Values from experiment

As measured, MgZn2 (P63/mmc, C14 Laves) is found to have a melting point of 590 °C. As measured, PbCl4 (approximate freezing point) is found to have a melting point of -15 °C. Co(NO3)2(H2O)3 (congruent melting of the hydrate) was studied experimentally, and its melting point equals 91 °C. BaBi2B2O7 was studied experimentally, and its melting point equals 725 °C. As measured, Ba3YCl9 (incongruent) is found to have a melting point of 664 °C. KAlSi3O8 (high sanidine, incongruent, to leucite plus liquid; approximate) was studied experimentally, and its melting point equals 1150 °C. As measured, LaFeO3 is found to have a melting point of 1888 °C. PoCl4 (monoclinic, in Cl2 vapour) was studied experimentally, and its melting point equals 300 °C.